Measured properties

Researchers measured PbCO3 (cerussite, mineral, radio to microwave frequency) and found that its static permittivity is 23. When PbF2 (cubic, temperature doubtful, printed as about 20 K) is measured, the static permittivity is 29. Researchers measured LiTaO3 (y cut, z propagation, SAW substrate value) and found that its static permittivity is 47. When Ca3Mg0.7Nb1.4Ti0.9O9 (ceramic, at 3.8 GHz) is measured, the static permittivity is 40. When YSmBaZnO5 (at 9.9 GHz) is measured, the static permittivity is 16. When K0.5Na0.5NbO3 (ceramic, at 1 kHz, 99.4% dense) is measured, the static permittivity is 419. When BaTe2O6 (ceramic, at microwave frequency) is measured, the static permittivity is 21. Researchers measured Al2O3 (film, anodic oxide film) and found that its static permittivity is 10. When FeCO3 (siderite, in the basal plane) is measured, the static permittivity is 7.9. Researchers measured Al2O3 (amorphous) and found that its static permittivity is 7.5. When Al2O3 (film, effective value, 10 nm ALD film on ozone-treated HOPG, approximate) is measured, the static permittivity is 9. Researchers measured Al2O3 (ceramic, sintered substrate) and found that its static permittivity is 9.4. Researchers measured Sr2TiO4 (Ruddlesden-Popper, at microwave frequency) and found that its static permittivity is 37. Researchers measured SiO2 (amorphous, fused silica, at 100 kHz, 298 K) and found that its static permittivity is 3.8. Researchers measured GaAs (recommended value, DC to 1e11 Hz, 300 K) and found that its static permittivity is 13. When C (Fd-3m, diamond, at MHz) is measured, the static permittivity is 5.6. When AlN (constant strain (clamped), along c) is measured, the static permittivity is 10. When Sb4O6 (Fd-3m, senarmontite, at 1.75-2 MHz) is measured, the static permittivity is 13. Researchers measured Na2CO3 (at 200 kHz, 291 K) and found that its static permittivity is 8.8. When AlN is measured, the static permittivity is 9.4. Researchers measured Al2O3 (ceramic, alumina substrate, microwave) and found that its static permittivity is 9.8. When KAlSi3O8 (microcline, at 1 MHz) is measured, the static permittivity is 5.5. When HfO2 (film, monoclinic, 20 nm insulator film) is measured, the static permittivity is 22. Researchers measured PbTiO3 (along c) and found that its static permittivity is 120.